According to lab measurements, NpB4 (approximate, fitted 80-140 K) has a Curie-Weiss temperature of -30 K.

In the laboratory, MnTe (P63/mmc, NiAs type) shows a Curie-Weiss temperature of -690 K.

In the laboratory, RbReF6 shows a Curie-Weiss temperature of -50 K.

In the laboratory, PrRu4Sb12 (Im-3, filled skutterudite) shows a Curie-Weiss temperature of -11 K.

In the laboratory, Pd2MnSn (Fm-3m, L2_1) shows a Curie-Weiss temperature of 201 K.

In the laboratory, Fe0.05TaSe2 (2H, in the basal plane) shows a Curie-Weiss temperature of -3 K.

According to lab measurements, CsMnFeF6 (modified pyrochlore, from data above 150 K) has a Curie-Weiss temperature of -287 K.

According to lab measurements, CsTi(SO4)2(H2O)12 has a Curie-Weiss temperature of -10 K.

According to lab measurements, GdMn6Sn6 has a Curie-Weiss temperature of 139 K.

In the laboratory, Tb (α, along c) shows a Curie-Weiss temperature of 195 K.

According to lab measurements, BaCuRu5O11 (P63/m, R-type ferrite, Curie-Weiss fit above 50 K with temperature-independent term) has a Curie-Weiss temperature of -191 K.

According to lab measurements, TbRh2Si2 (Curie-Weiss fit 150-300 K, along c) has a Curie-Weiss temperature of 50 K.

In the laboratory, Gd6Br7C2 shows a Curie-Weiss temperature of 41 K.

In the laboratory, Co2VGa (Fm-3m, L2_1) shows a Curie-Weiss temperature of 360 K.

According to lab measurements, Gd (P63/mmc, α, polycrystal or average) has a Curie-Weiss temperature of 317 K.

According to lab measurements, Yb1.7Ni21B6 (fit 150-400 K) has a Curie-Weiss temperature of -33 K.

According to lab measurements, PuGa3 (R-3m, rhombohedral, modified Curie-Weiss fit) has a Curie-Weiss temperature of 14 K.

According to lab measurements, RbNiCl3 has a Curie-Weiss temperature of -101 K.

In the laboratory, TbCoSi2 (Cmcm, CeNiSi2 type) shows a Curie-Weiss temperature of -18 K.

In the laboratory, DyCoSi3 shows a Curie-Weiss temperature of 12 K.

In the laboratory, CeCu2Si2 shows a Curie-Weiss temperature of -140 K.

According to lab measurements, YbB12 (polycrystal, Curie-Weiss fit, 90 to 1200 K) has a Curie-Weiss temperature of -112 K.

According to lab measurements, CeSn3 (Curie-Weiss fit above 220 K) has a Curie-Weiss temperature of -218 K.

According to lab measurements, NdN (Fm-3m, NaCl type) has a Curie-Weiss temperature of 15 K.

According to lab measurements, MnTe (polycrystal, hexagonal) has a Curie-Weiss temperature of -690 K.

In the laboratory, Dy (along c) shows a Curie-Weiss temperature of 121 K.

According to lab measurements, ErMn12 has a Curie-Weiss temperature of -65 K.

In the laboratory, U2Os3Al9 (Y2Co3Ga9 type, along [010]) shows a Curie-Weiss temperature of -20 K.

According to lab measurements, Tb3Al2 has a Curie-Weiss temperature of 125 K.

According to lab measurements, CeFe4Al8 (I4/mmm, ThMn12 type) has a Curie-Weiss temperature of 23 K.

According to lab measurements, MnCl2 (2 to 800 K) has a Curie-Weiss temperature of 3 K.

According to lab measurements, Ho (P63/mmc, hcp) has a Curie-Weiss temperature of 88 K.